Reported measurements

By experiment, one obtains for HFe(SO4)2(H2O)4 (at 589 nm, rhomboclase, natural crystal, least principal value) a refractive index of 1.5.
Measurements on (NH4)2Ca(SO4)2(H2O) (P21/m, at 589 nm, koktaite, least principal value) yield a refractive index of 1.5.
Measurements on LiF (at 3500 nm) yield a refractive index of 1.4.
Measurements on Ba2NaNb5O15 (at 633 nm, middle principal value) yield a refractive index of 2.3.
By experiment, one obtains for MgAl2O4 (at 1030 nm) a refractive index of 1.7.
Measurements on Ba2NaNb5O15 (at 1014 nm, least principal value) yield a refractive index of 2.2.
By experiment, one obtains for KFeSi2O6 (at 589 nm, Fe-leucite, pseudo-isometric, mean index) a refractive index of 1.6.
Measurements on ZrO2 (at 525 nm, approximate, for 500-550 nm) yield a refractive index of 2.